Table 8. Band gap of some solids
Material	E_g (eV)
PbGa2S4	2.38
Gd2SnSe5	1.7